HgTe (F-43m, zincblende, 290 K) was studied experimentally, and its elastic constant C12 equals 38.1 GPa.